| compound | heat of fusion [kJ/mol], experimental |
|---|---|
| Sm | 8.9 |
| Pu | 2.8 |
| Ni | 17 |
| PuBr3 | 59 |
| B2S3 | 48 |